Values from experiment

When SiO2 (quartz, natural) is measured, the transverse speed of sound is 3.5 km/s. Researchers measured ZnSe (along [100], 300 K) and found that its transverse speed of sound is 2.8 km/s. Researchers measured Mg0.85Fe0.15SiO3 (orthopyroxene, displacement along [-101], along [101]) and found that its transverse speed of sound is 4.9 km/s. Researchers measured W (isotropic average from single-crystal elastic constants, 297 K) and found that its transverse speed of sound is 2.9 km/s. When NaCl0.37Br0.63 (Fm-3m, rock salt, Hill average from single-crystal elastic constants, 300 K) is measured, the transverse speed of sound is 2.1 km/s. When Mg2SiO4 (isotropic average, from elastic constants, 300 K) is measured, the transverse speed of sound is 5 km/s. Researchers measured KAl3Si3O10(OH)2 (muscovite, displacement along [001], along [010]) and found that its transverse speed of sound is 2.1 km/s. Researchers measured Mg1.8Fe0.2SiO4 (Pnma, polycrystal, olivine structure, bulk density 3.270 g/cm3) and found that its transverse speed of sound is 4.8 km/s. When Hg2Br2 (along [110]) is measured, the transverse speed of sound is 0.27 km/s. When CaF2 (along [111], 293 K) is measured, the transverse speed of sound is 4 km/s. When Na0.18Ca0.82Al1.82Si2.18O8 (anorthite) is measured, the transverse speed of sound is 3.7 km/s. Researchers measured ZnSe (polarised along [1-10], along [110], 300 K) and found that its transverse speed of sound is 1.8 km/s. When TiO2 (P42/mnm, rutile, polarised along [110], along c, 293 K) is measured, the transverse speed of sound is 5.4 km/s. When Fe2O3 (isotropic average) is measured, the transverse speed of sound is 4.2 km/s. When Mo is measured, the transverse speed of sound is 3.5 km/s. When CaAl2Si2O8 (polycrystal, plagioclase) is measured, the transverse speed of sound is 3.9 km/s.